Measured properties

[lab-measured] CaSnO3 (ceramic, sample density 5.08 g/cm3, water absorption 0.57%, 411 K): thermal conductivity = 0.032 W/(cm K)
[lab-measured] C (graphite, pyrolytic graphite, along c, 373.2 K): thermal conductivity = 0.044 W/(cm K)
[lab-measured] CaTiO3 (327.4 K): thermal conductivity = 0.034 W/(cm K)
[lab-measured] GaN (wurtzite): thermal conductivity = 2.3 W/(cm K)